[measured] CsSb (P212121): melting point = 859 K
[measured] Fe (Armco iron): melting point = 1808 K
[measured] CaRbP3O9 (monoclinic CaNH4P3O9 type, congruent): melting point = 1180 K
[measured] Gd2O3 (approximate): melting point = 2622 K
[measured] NaS: melting point = 753 K
[measured] Au (reference freezing point): melting point = 1337.6 K
[measured] Sm2Si2O7 (incongruent): melting point = 2050 K
[measured] CdO: melting point = 1700 K
[measured] H3PO2: melting point = 299.5 K
[measured] SiO2 (cristobalite (high-temperature form, called α in the source)): melting point = 2001 K
[measured] CsBr: melting point = 908 K
[measured] CsI: melting point = 898 K
[measured] P2S5: melting point = 560 K
[measured] TeBr2: melting point = 483.15 K
[measured] La (I): melting point = 1193 K
[measured] CdCl2 (layer structure): melting point = 841 K
[measured] Fe: melting point = 1810 K
[measured] CuI (α): melting point = 875 K
[measured] PuC2: melting point = 2500 K
[measured] KClO3: melting point = 640 K
[measured] Se (approximate): melting point = 490 K
[measured] HfOs2 (P63/mmc, C14 Laves): melting point = 3023 K
[measured] Ta: melting point = 3258 K
[measured] WOF4: melting point = 383 K